Experimental results

- Cr2Si2Te6 (hexagonal): unit cell (lab-measured) c = 20.622 Å
- Ag2HgSnS4 (orthorhombic): unit cell (lab-measured) b = 7.033 Å
- SrCuO2 (synthesised at high pressure and temperature): unit cell (lab-measured) a = 3.925 Å
- KCa(H3O)3(UO2)((UO2)3(PO4)2O2)2(H2O)8 (phosphuranylite): unit cell (lab-measured) a = 15.899 Å, b = 13.74 Å, c = 17.3 Å